Laboratory data

In the laboratory, GaAs (F-43m, at 870 nm, zinc blende, close to the bandgap wavelength) shows a refractive index of 3.6.